Values from experiment

SiO2 (P3221, (10-11) face, α-quartz, cube corner tip, 5000 uN load) by measurement -> nanoindentation hardness 16.5 GPa
SiC (F-43m, film, 3C, single-crystal film on (100) Si, 298 K) by measurement -> nanoindentation hardness 31.198 GPa
W0.95Re0.05 (polycrystal, unimplanted, 200-300 nm depth) by measurement -> nanoindentation hardness 6.36 GPa
CrN (film, as-deposited coating, 298 K) by measurement -> nanoindentation hardness 22.86 GPa
Cr2O3 (film, thermally grown oxide scale on Ce-containing 20-25-Nb steel, polished cross-section, 298 K) by measurement -> nanoindentation hardness 25.3 GPa
Bi2Te3 (polycrystal, commercial n-type textured ingot, in-plane (cleavage plane) direction, 5 mN load) by measurement -> nanoindentation hardness 1.253 GPa
SiO2 (amorphous, fused silica) by measurement -> nanoindentation hardness 9.52 GPa
Si (film, 3.9e+20 carriers per cm³, phosphorus-doped polycrystalline PECVD film) by measurement -> nanoindentation hardness 17.2 GPa
Au (film, (100) face, 429 nm single-crystal film on NaCl, depth 10% of thickness) by measurement -> nanoindentation hardness 1.76 GPa
SiC (film, polished, 20 nm indentation depth) by measurement -> nanoindentation hardness 25 GPa
C (diamond) by measurement -> nanoindentation hardness 100 GPa
ZnO (P63mc, film, wurtzite, epitaxial layer on sapphire, spherical indenter, along c) by measurement -> nanoindentation hardness 5.7 GPa
Zr0.5Hf0.5CoSn0.01Sb0.99 (polycrystal, half-Heusler, hot-pressed) by measurement -> nanoindentation hardness 8.79 GPa
SiC (F-43m, polycrystal, 3C, 298 K) by measurement -> nanoindentation hardness 33.5 GPa
Bi3Se2Te (film, 200 nm nanocrystalline PLD film, grown at 2.0e-5 Torr He) by measurement -> nanoindentation hardness 2.5 GPa
SiO2 (amorphous, fused quartz calibration standard) by measurement -> nanoindentation hardness 9.25 GPa
Si (N-doped Czochralski, Hi-Lo-Hi annealed, wafer surface, 5 mN load) by measurement -> nanoindentation hardness 10.8 GPa
CrN (Fm-3m, film, NaCl type) by measurement -> nanoindentation hardness 20 GPa
Si3N4 (amorphous, film, approximate typical reported value) by measurement -> nanoindentation hardness 15 GPa